Experimental results

| formula | thermal conductivity [W/(m K)], measured |
|---|---|
| CdTe | 6.2 |
| Ni (polycrystal, annealed, commercial grade A) | 60.6 |
| C (Fd-3m, polycrystal, diamond, CVD, through thickness (Z)) | 2000 |
| Al2O3 (ceramic, sintered, 0% porosity, 400 K) | 30 |
| Ti (α) | 17 |
| BeO (beryllia, 298 K) | 260 |
| Mo | 142.1 |
| BN (ceramic, hexagonal, hot-pressed, 97% BN, parallel to molding pressure, 589 K) | 18.4 |